## La2O3 (P-3m1, hexagonal)
Measured results
unit cell: a = 3.94 Å, c = 6.13 Å

## Nd0.87Co4Sb9.94Ge2.28 (Im-3, powder, filled skutterudite)
Measured results
unit cell: a = 8.951 Å

## SmCoO3 (orthorhombic)
Measured results
unit cell: a = 5.289 Å, b = 5.354 Å, c = 7.541 Å

## O2 (α)
Measured results
unit cell: a = 5.403 Å, b = 3.429 Å, c = 5.086 Å